Laboratory data

## Hf (at 563.5 nm, in the basal plane)
Lab-measured results
reflectance: 56.3 %

## HgSb4S8 (C2/c, at 400 nm, livingstonite, R2, maximum for polarised light)
Lab-measured results
reflectance: 42.2 %

## Na8(AlSiO4)6Cl2 (at 10000 nm, sodalite)
Lab-measured results
reflectance: 80 %

## Rh (at 500 nm, polished surface)
Lab-measured results
reflectance: 76 %

## Bi6Te2O13 (at 589 nm, pingguite)
Lab-measured results
reflectance: 13.25 %

## Ag (film, at 200 nm)
Lab-measured results
reflectance: 25.3 %

## Ni (film, at 301 nm)
Lab-measured results
reflectance: 41.7 %

## Ni (at 589.3 nm)
Lab-measured results
reflectance: 66 %

## Ag3AuTe2 (I4132, at 700 nm, petzite)
Lab-measured results
reflectance: 36.9 %

## Ag (at 9980 nm, 298 K)
Lab-measured results
reflectance: 99.49 %

## HgS (F-43m, at 580 nm, metacinnabar, natural mineral, polished section)
Lab-measured results
reflectance: 25.2 %

## AgCuS (Cmcm, at 640 nm, stromeyerite, R1, polished section)
Lab-measured results
reflectance: 27.3 %

## MnO(OH) (P21/c, at 546 nm, manganite, γ, maximum over polarisation)
Lab-measured results
reflectance: 22 %

## Au (at 2000 nm, polished surface)
Lab-measured results
reflectance: 97 %

## MoS2 (at 480 nm, molybdenite, in the basal plane)
Lab-measured results
reflectance: 47 %

## Pt (at 700 nm)
Lab-measured results
reflectance: 68 %

## As (at 546 nm, trigonal (native arsenic), in air, R1 (lower of two polarised reflectances))
Lab-measured results
reflectance: 51.7 %

## Fe1.14Te (at 400 nm, 20 K)
Lab-measured results
reflectance: 11 %

## MnFe2O4 (Fd-3m, jacobsite, green light, polished section, natural mineral)
Lab-measured results
reflectance: 19.5 %

## Rb (at 589.3 nm)
Lab-measured results
reflectance: 80.8 %

## Al0.7Ga0.3As (at 206.6 nm, pseudo-optical function, no surface overlayer correction)
Lab-measured results
reflectance: 52.3 %

## As (at 625 nm, native arsenic, mean over natural sample, unpolarised light)
Lab-measured results
reflectance: 43.3 %

## Ag (at 589 nm, native silver)
Lab-measured results
reflectance: 95.1 %

## HgTe (at 480 nm, coloradoite)
Lab-measured results
reflectance: 36.6 %

## AgHgAsS3 (C2/c, at 400 nm, laffittite, R2, higher of two polarisations)
Lab-measured results
reflectance: 38.4 %

## MnOOH (at 470 nm, manganite (γ), greatest principal value)
Lab-measured results
reflectance: 21.9 %

## MnS2 (Pa-3, at 400 nm, hauerite)
Lab-measured results
reflectance: 26.2 %

## Ni9BiTeS8 (P4/mmm, at 650 nm, tellurohauchecornite, R1, lower value of anisotropic polished section)
Lab-measured results
reflectance: 48.2 %

## Bi4TeS2 (R-3m, at 700 nm, joséite, R2, higher of two polarisations, natural mineral)
Lab-measured results
reflectance: 61.1 %

## Ag (at 10000 nm, largest of several measurements, 300 K)
Lab-measured results
reflectance: 99.5 %

## Co0.52Al0.48 (Pm-3m, at 290 nm, CsCl structure, polished and annealed, hemispherical collection, 298 K)
Lab-measured results
reflectance: 35.8 %

## Pb5Sb4S11 (at 550 nm, boulangerite, along c)
Lab-measured results
reflectance: 37.5 %